Laboratory data

In the laboratory, CdTe (cubic, 300 K) shows a thermal conductivity of 0.05 W/(cm K). According to lab measurements, P (Cmce, polycrystal, black (orthorhombic), recommended value, heat flow approximately in the a-b plane of the crystallites, 200 K) has a thermal conductivity of 0.177 W/(cm K). According to lab measurements, Cr (573 K) has a thermal conductivity of 0.85 W/(cm K). In the laboratory, Y3Al5O12 (Ia-3d, garnet, 298 K) shows a thermal conductivity of 0.129 W/(cm K). In the laboratory, GaSb shows a thermal conductivity of 0.33 W/(cm K). In the laboratory, NaCl (314 K) shows a thermal conductivity of 0.069 W/(cm K). According to lab measurements, Lu (provisional value, along c, 273.2 K) has a thermal conductivity of 0.236 W/(cm K). In the laboratory, Cr (1100 K) shows a thermal conductivity of 0.636 W/(cm K).